{"formula": "NiO (298 K)", "source": "measured", "formation enthalpy [kcal/mol]": -59.3}
{"formula": "Pr2O3 (hexagonal, 298 K)", "source": "measured", "formation enthalpy [kcal/mol]": -432.5}
{"formula": "DyTl3 (Pm-3m, AuCu3 type, 298 K)", "source": "measured", "formation enthalpy [kcal/mol]": -32.6}
{"formula": "Ho2O3 (C, Mn2O3 type, 298 K)", "source": "measured", "formation enthalpy [kcal/mol]": -449.6}
{"formula": "MgO (NaCl type, 298 K)", "source": "measured", "formation enthalpy [kcal/mol]": -143.8}
{"formula": "CaCN2 (298 K)", "source": "measured", "formation enthalpy [kcal/mol]": -85}
{"formula": "MnF2 (298 K)", "source": "measured", "formation enthalpy [kcal/mol]": -189}
{"formula": "Mg(NO3)2 (298 K)", "source": "measured", "formation enthalpy [kcal/mol]": -188.7}